Values from experiment

[measured] LiTaO3 (R3c, along c): static permittivity = 44
[measured] Mg2Al4Si5O18 (α-cordierite): static permittivity = 7
[measured] FeCO3 (siderite, long-wave electrical value, along c): static permittivity = 6.9
[measured] Si3N4 (ceramic, 1273 K): static permittivity = 8
[measured] Sr0.5Ba0.5Nb2O6 (along polar axis, well below Curie temperature, along c): static permittivity = 400
[measured] BeO (ceramic): static permittivity = 6.7
[measured] BaZr0.20Ti0.80O3 (film, perovskite, polycrystalline film on Pt/Ti/SiO2/Si, zero bias field, at 100 kHz): static permittivity = 641
[measured] BaTi4O9 (ceramic, microwave frequency): static permittivity = 38
[measured] NaCl: static permittivity = 5.9
[measured] Ba(Tb0.5Nb0.5)O3 (ceramic, microwave frequency): static permittivity = 39
[measured] SiC (hexagonal, 300 K): static permittivity = 10
[measured] Bi0.34Pb0.66Sc0.34Ti0.66O3 (film, tetragonal perovskite, 200 nm film, 298 K): static permittivity = 1200
[measured] Si (cubic): static permittivity = 12
[measured] ZrO2 (298 K): static permittivity = 22
[measured] Be3Al2Si6O18 (beryl, along c): static permittivity = 6.1
[measured] Na0.2914Bi0.2914Ba0.0372Ca0.266La0.076TiO3 (ceramic, 298 K): static permittivity = 710
[measured] SrTiO3 (approximate value, 298 K): static permittivity = 300
[measured] Y3.1Tb0.003Ga4.9O12 (Ia-3d, garnet, 298 K): static permittivity = 13
[measured] KH2PO4 (clamped, along c, 298 K): static permittivity = 20
[measured] BaSnO3 (ceramic, perovskite, at 1 MHz, 293 K): static permittivity = 20
[measured] CdF2 (Fm-3m, fluorite, 298 K): static permittivity = 8.3
[measured] SrTiO3 (Pm-3m, cubic perovskite): static permittivity = 300
[measured] PbTiO3 (tetragonal perovskite, approximate, 298 K): static permittivity = 100
[measured] KI (Fm-3m, NaCl structure, 350 K): static permittivity = 5.2
[measured] SiO2 (low-temperature quartz, constant stress, in the basal plane): static permittivity = 4.6
[measured] BaTiO3 (tetragonal 4mm, clamped, along c): static permittivity = 60
[measured] Al2O3 (ceramic, 99% alumina, 3.85 g/cm3, at MHz frequency): static permittivity = 9.3
[measured] NaBr (low temperature): static permittivity = 5.8
[measured] Ti0.925Zr0.075O2 (P42/mnm, ceramic, rutile, microwave frequency, 89% dense): static permittivity = 103
[measured] BaTi4O9 (ceramic, microwave frequency, Pechini-route powder): static permittivity = 36
[measured] MgSO4(H2O)7 (orthorhombic, static (infinite wavelength), along c): static permittivity = 8.3
[measured] La2Hf2O7 (Fd-3m, film, pyrochlore, approximate, 25 nm epitaxial film on Si(001), high frequency, 298 K): static permittivity = 22